Measured properties

formula & method & static permittivity \\
\hline
Se (crystalline, at 20 GHz, 298 K) & experiment & 7.5 \\
BeO (ceramic, density 2.85 g/cm3) & experiment & 6.67 \\
Pb2NiWO6 (ceramic, cubic, approximate value, 298 K) & experiment & 50 \\
Bi2Ti4O11 (ceramic, microwave dielectric ceramic) & experiment & 51 \\
CaSO4(H2O)2 (gypsum, at 75 cm wavelength, along b) & experiment & 5.15 \\
InP (table mostly at 300 K) & experiment & 12.37 \\
Pb3MgNb2O9 (bulk, approximate value, 298 K) & experiment & 10000 \\
Hg2Cl2 & experiment & 9.36 \\
LiNbO3 (mechanically free (constant stress), along c) & experiment & 30 \\
Ca0.7Y0.3Ti0.7Al0.3O3 (ceramic, perovskite, at microwave frequency) & experiment & 38 \\
Sr0.35Ba0.65(Y0.5Nb0.5)O3 (ceramic, microwave frequency) & experiment & 34 \\
NH4H2PO4 (in the basal plane, 298 K) & experiment & 56 \\